Reported measurements

compound, source, melting point [°C]
H3PO4, measured, 42.3
InSb, measured, 535
KHSO4, measured, 218
Zr2Sb, measured, 1899
TaC, measured, 3860
Yb2Si2O7, measured, 1777
"BeO (ceramic, 99.5% beryllia, approximate)", measured, 2570
ZrS, measured, 2099